Q: What formation enthalpy has been measured for HfC (298 K)?
A: -52.3 kcal/mol.

Task: give the experimental result for MoO2.
Answer: formation enthalpy -142.8 kcal/mol

Q: What formation enthalpy has been measured for NaBO2(H2O)2 (298 K)?
A: -378 kcal/mol.

Q: What formation enthalpy has been measured for CaSO4 (soluble form α, 298 K)?
A: -336.58 kcal/mol.

Q: What formation enthalpy has been measured for Na0.6Ca0.4Al1.4Si2.6O8 (andesine)?
A: -966 kcal/mol.

Q: What formation enthalpy has been measured for UO2?
A: -269.7 kcal/mol.

Task: give the experimental result for Na2S2O6 (298 K).
Answer: formation enthalpy -399.9 kcal/mol

Task: give the experimental result for K2Se(H2O)9 (298 K).
Answer: formation enthalpy -722 kcal/mol

Task: give the experimental result for MgAl2O4 (Fd-3m, spinel, activity-corrected Al-Mg melt equilibrium, 298.15 K).
Answer: formation enthalpy -549.5 kcal/mol

Q: What formation enthalpy has been measured for PCl5 (relative to white phosphorus)?
A: -110.7 kcal/mol.

Task: give the experimental result for RbHSO4.
Answer: formation enthalpy -277.37 kcal/mol

Q: What formation enthalpy has been measured for (NH4)2CrO4 (298 K)?
A: -279 kcal/mol.